composition	quadrupole splitting (experimental) [mm/s]
Na2SnS1.5Se1.5 (for Sn, 77 K)	1.05
Y2Fe14B (16k1 site, for Fe, 298 K)	0.14